Measured properties

Ag2CO3 (298 K) | experimental | formation enthalpy -506 kJ/mol